Researchers measured Rb (293 K) and found that its density is 1.55 g/cm³.
Researchers measured KNO3 (298 K) and found that its density is 2.1 g/cm³.